- CaAl2O4 (incongruent): melting point (experimental) 1600 °C
- CoSi2 (congruent): melting point (experimental) 1330 °C
- TiAl: melting point (experimental) 1460 °C
- CaSO4: melting point (experimental) 1460 °C
- PuF4 (C2/c, ZrF4 type, monoclinic): melting point (experimental) 1040 °C
- Co3V: melting point (experimental) 1400 °C
- SnSe2: melting point (experimental) 650 °C
- NbCl5: melting point (experimental) 210 °C